{"formula": "(Pb0.5Cu0.5)(Gd0.75Ce0.25)2(Sr0.875Gd0.125)2Cu2O9 (ceramic, 1222, oxygen content approximate, nearly single-phase)", "source": "experimental", "superconducting temperature [K]": 28}
{"formula": "Nb80Si16C4 (amorphous, melt-quenched amorphous alloy)", "source": "experimental", "superconducting temperature [K]": 4.5}
{"formula": "Er0.3La0.7Ba2Cu3O7 (ceramic, orthorhombic, oxygen content not determined, O7 nominal)", "source": "experimental", "superconducting temperature [K]": 68}
{"formula": "TlBa2Ca3Cu4O11 (approximate)", "source": "experimental", "superconducting temperature [K]": 120}
{"formula": "LiTi2O4 (Fd-3m, spinel, approximate value)", "source": "experimental", "superconducting temperature [K]": 11}
{"formula": "UAl2Si2 (Pm-3m, Cu3Au type)", "source": "experimental", "superconducting temperature [K]": 1.3}
{"formula": "Re0.56Nb0.11Zr0.11Hf0.11Ti0.11 (P63/mmc, hcp, approximate)", "source": "experimental", "superconducting temperature [K]": 4.4}
{"formula": "CdMo6S8 (Chevrel)", "source": "experimental", "superconducting temperature [K]": 1.5}